Task: give the experimental result for FeCl2 (metamagnet, easy-axis anisotropy).
Answer: magnetic order antiferromagnetic

Task: give the experimental result for Gd0.41Cu0.59 (amorphous, film, sputtered).
Answer: magnetic order ferromagnetic

Task: give the experimental result for TbFe2Ge2.
Answer: magnetic order antiferromagnetic

Q: What magnetic order has been measured for TiFe2O4 (Fd-3m, spinel)?
A: antiferromagnetic.

Task: give the experimental result for CeCrGe3.
Answer: magnetic order ferromagnetic

Task: give the experimental result for FeSiO3 (orthopyroxene).
Answer: magnetic order antiferromagnetic

Q: What magnetic order has been measured for TmMnO3 (Pnma, orthorhombic perovskite, E-type)?
A: antiferromagnetic.

Task: give the experimental result for La0.97Bi0.03MnO3.
Answer: magnetic order ferromagnetic

Task: give the experimental result for MnO (fcc ordering of the second kind).
Answer: magnetic order antiferromagnetic

Task: give the experimental result for BiFeO3 (rhombohedrally distorted perovskite, G-type with long-period spin modulation).
Answer: magnetic order antiferromagnetic

Q: What magnetic order has been measured for NaCrS2 (R-3m, α-NaFeO2 type, helical, moments perpendicular to [001])?
A: antiferromagnetic.

Q: What magnetic order has been measured for CePdAl (P-62m, ZrNiAl type)?
A: antiferromagnetic.

Task: give the experimental result for MnAu3 (ordered).
Answer: magnetic order antiferromagnetic

Task: give the experimental result for CoCO3 (R-3c, canted, weak ferromagnetic moment).
Answer: magnetic order antiferromagnetic

Q: What magnetic order has been measured for HoAlO3?
A: antiferromagnetic.

Q: What magnetic order has been measured for Mn2.1Sn0.9O4 (Fd-3m, spinel)?
A: ferrimagnetic.

Q: What magnetic order has been measured for Ho2PdSi3 (zero field)?
A: antiferromagnetic.

Q: What magnetic order has been measured for (GaSb)0.8Mn0.2 (simple cubic, high-pressure synthesised phase)?
A: ferromagnetic.

Task: give the experimental result for NdCr3(BO3)4 (Cr subsystem).
Answer: magnetic order antiferromagnetic

Task: give the experimental result for LiCrO2 (powder).
Answer: magnetic order antiferromagnetic

Task: give the experimental result for UCo2Si2 (I4/mmm, ThCr2Si2 type, AF-I, U moments only).
Answer: magnetic order antiferromagnetic

Task: give the experimental result for Gd0.19Cu0.81 (amorphous, film).
Answer: magnetic order ferromagnetic

Task: give the experimental result for La0.7Ca0.15Sr0.15Mn0.9Ga0.1O3 (R-3c, polycrystal, rhombohedral perovskite).
Answer: magnetic order ferromagnetic

Q: What magnetic order has been measured for SrFeO3 (cubic perovskite, helical)?
A: antiferromagnetic.